Experimental results

Ag (fit where heat capacity is half the Dulong-Petit value, calorimetric) by measurement -> Debye temperature 215 K
Sn (from specific heat between half and 1.5 times theta, calorimetric) by measurement -> Debye temperature 160 K
Mo (Im-3m, bcc, 298 K) by measurement -> Debye temperature 380 K
Ge (crystalline, calorimetric) by measurement -> Debye temperature 373 K
Cd (from low-temperature T^3 heat capacity, calorimetric) by measurement -> Debye temperature 209 K
Nb0.6Ir0.4 by measurement -> Debye temperature 371 K
Cd (hexagonal) by measurement -> Debye temperature 158 K
Ar (fcc) by measurement -> Debye temperature 85 K
Fe (calorimetric) by measurement -> Debye temperature 433 K
Sn (white (beta), low-temperature limit, calorimetric) by measurement -> Debye temperature 189 K
Bi2Te3 (low-temperature limit, near 0 K, calorimetric) by measurement -> Debye temperature 155 K
Ag (from experimental elastic constants, elastic) by measurement -> Debye temperature 214 K